Measured properties

Experiments find that YBa2Cu3O6.92 (ceramic) has a superconducting temperature of 94 K.

Experiment gives Al a superconducting temperature of 1.1 K.